Values from experiment

Experiment gives Au (film, 293 K) an electron mean free path of 40 nm. Experiments find that Au (film, ballistic, hot electrons about 0.85 eV above Fermi level, not Fermi-level electrons, 298 K) has an electron mean free path of 22.9 nm. Experiment gives Cu (298 K) an electron mean free path of 40 nm. Experiments find that Au (film, polycrystalline film, 293 K) has an electron mean free path of 40 nm. Experiment gives CoSi2 (film, hot electrons about 0.7 eV above Fermi level, ballistic transport through Si/CoSi2/Si transistor base, 300 K) an electron mean free path of 8 nm. Experiments find that Fe (film, majority spin, spin-valve back layer, exponential decay length, 298 K) has an electron mean free path of 1.5 nm. Experiments find that Cu (polycrystal, coarse-grained, approximate value) has an electron mean free path of 44 nm.